Measured properties

Measurements on Er (provisional value, along c, 298.2 K) yield a thermal conductivity of 0.18 W/(cm K).

Measurements on Al2O3 (1473 K) yield a thermal conductivity of 0.055 W/(cm K).

Measurements on Ti (high-purity, 600 K) yield a thermal conductivity of 0.19 W/(cm K).

Measurements on NaCl (237 K) yield a thermal conductivity of 0.077 W/(cm K).

By experiment, one obtains for Zr (purity at least 99.9%, 8 K) a thermal conductivity of 0.84 W/(cm K).

By experiment, one obtains for GaP (zincblende, 300 K) a thermal conductivity of 0.8 W/(cm K).

Measurements on ZnO (ceramic, sintered, density 5.28 g/cm3, second run, 364.5 K) yield a thermal conductivity of 0.26 W/(cm K).

By experiment, one obtains for Sn (superconducting state, 2 K) a thermal conductivity of 16 W/(cm K).

Measurements on CdTe (at high temperature, not room temperature) yield a thermal conductivity of 0.01 W/(cm K).

By experiment, one obtains for Ni (high-purity, 1000 K) a thermal conductivity of 0.72 W/(cm K).

By experiment, one obtains for HfO2 (specimen density and purity not reported, 1033.2 K) a thermal conductivity of 0.017 W/(cm K).

Measurements on Ge (Fd-3m, diamond, 300 K) yield a thermal conductivity of 0.6 W/(cm K).

By experiment, one obtains for U0.926Y0.074O2 (ceramic, 95.3% dense, 1103.2 K) a thermal conductivity of 0.032 W/(cm K).

By experiment, one obtains for C (graphite, pyrolytic, recommended value, in the basal plane, 100 K) a thermal conductivity of 50 W/(cm K).

By experiment, one obtains for SiC (4H) a thermal conductivity of 3.7 W/(cm K).

By experiment, one obtains for Au (purity at least 99.9%, 1000 K) a thermal conductivity of 2.8 W/(cm K).

By experiment, one obtains for NaCl (300 K) a thermal conductivity of 0.066 W/(cm K).

Measurements on ZnSO4(H2O)7 (0.25 wt% FeSO4·7H2O impurity, third cooling run, 19.6 K) yield a thermal conductivity of 0.28 W/(cm K).

Measurements on ZrC (ceramic, hot-pressed, 6.18 g/cm3, 11.0 wt% C, 2338.2 K) yield a thermal conductivity of 0.44 W/(cm K).

By experiment, one obtains for Au (80 K) a thermal conductivity of 3.5 W/(cm K).

By experiment, one obtains for ZnSO4(H2O)7 (0.25 wt% FeSO4·7H2O impurity, first cooling run, 2.8 K) a thermal conductivity of 0.58 W/(cm K).

Measurements on Fe3O4 (magnetite, 385.6 K) yield a thermal conductivity of 0.043 W/(cm K).

Measurements on Mo (2800 K) yield a thermal conductivity of 0.86 W/(cm K).

By experiment, one obtains for Ga0.35In0.65As (polycrystal, 500 K) a thermal conductivity of 0.042 W/(cm K).